Experimental results

[experimental] CdIn2S4 (indirect, absorption, 300 K): band gap = 2.28 eV
[experimental] MgO (Fm-3m, rocksalt, direct): band gap = 7.8 eV
[experimental] AgGaS2 (I-42d, direct, absorption, 77 K): band gap = 2.75 eV
[experimental] InAs (F-43m, zincblende, low temperature): band gap = 0.42 eV
[experimental] Cs2AgBiBr6 (indirect): band gap = 2.3 eV
[experimental] OsSi2 (Cmce, beta-FeSi2 type, resistivity vs temperature): band gap = 1.4 eV
[experimental] HgGa2Se4 (unpolarized, optical absorption, 300 K): band gap = 1.95 eV
[experimental] GaAs (approximate, from absorption onset): band gap = 1.4 eV
[experimental] ZnSe (P63mc, wurtzite, direct, 4.2 K): band gap = 2.87 eV
[experimental] ZnO (P63mc, wurtzite, A valence band to conduction band, low temperature): band gap = 3.44 eV
[experimental] Bi1.9866Sn0.0134Te3 (298 K): band gap = 0.17 eV
[experimental] ZnO (wurtzite): band gap = 3.2 eV
[experimental] KInSnSe4 (γ, cubic): band gap = 1.49 eV
[experimental] Si (extrapolated to 0 K, 0 K): band gap = 1.17 eV
[experimental] EuCdGeSe4: band gap = 2.25 eV
[experimental] Cs2Hg6S7 (tetragonal): band gap = 1.61 eV
[experimental] Hg5In2Te8 (zincblende superlattice, 298 K): band gap = 0.7 eV
[experimental] AgInS2 (chalcopyrite, direct, 298 K): band gap = 1.87 eV
[experimental] CeO2: band gap = 3.41 eV
[experimental] BAs (F-43m, zincblende): band gap = 1.82 eV
[experimental] Mg3Sb2 (α, 298 K): band gap = 0.82 eV
[experimental] Be0.44Zn0.56O (P63mc, film, wurtzite): band gap = 4.63 eV
[experimental] GaAs (conduction band onset above valence band maximum, clean (110) surface): band gap = 1.4 eV
[experimental] Rb2ZnSn2S6 (monoclinic): band gap = 3.0 eV
[experimental] Ca2Sn (298 K): band gap = 0.9 eV
[experimental] InAs (F-43m, zinc blende, direct): band gap = 0.42 eV
[experimental] Lu2O3 (cubic): band gap = 5.5 eV
[experimental] Nb2O5 (U3O8 type): band gap = 3.3 eV
[experimental] Al2O3 (R-3c, α (corundum), approximate value): band gap = 9.0 eV
[experimental] SiC (P63mc, 4H, exciton energy gap, at 4.2 or 6 K): band gap = 3.26 eV
[experimental] CdTe (300 K): band gap = 1.47 eV
[experimental] Mg2Sn (indirect): band gap = 0.35 eV